Band gap
- CeIn3: 0 eV
- copper indium selenide (CuInSe2): 1.02 eV